By experiment, one obtains for GaAs (film, acceptor, below 2 K, for Mn) a defect level above the valence band of 113 meV.
Measurements on ZnS (acceptor, for Au) yield a defect level above the valence band of 1200 meV.
By experiment, one obtains for GaAs (acceptor, Ga site, low concentration, for Cd) a defect level above the valence band of 35 meV.
By experiment, one obtains for ZnO (As-related acceptor, shallower of two, for As) a defect level above the valence band of 115 meV.
Measurements on Ge (neutral acceptor, ionization energy, for In) yield a defect level above the valence band of 12 meV.
Measurements on Si (acceptor, 0/- transition, thermal activation energy of hole emission with T^0 prefactor, field (1.0-1.6)x10^4 V/cm, for Zn) yield a defect level above the valence band of 316 meV.
Measurements on GaN (P63mc, wurtzite, acceptor, Ga site, A-band, for Zn, 4.2 K) yield a defect level above the valence band of 370 meV.
By experiment, one obtains for SiC (R3m, 15R, acceptor, c-site, for Al, 4 K) a defect level above the valence band of 223 meV.
Measurements on Ge (singly ionized double acceptor Be-, for Be) yield a defect level above the valence band of 58 meV.
By experiment, one obtains for InP (acceptor, for Mn, 6 K) a defect level above the valence band of 270 meV.
By experiment, one obtains for GaP (acceptor, for Cd) a defect level above the valence band of 103 meV.
By experiment, one obtains for Ge (acceptor, for In) a defect level above the valence band of 12 meV.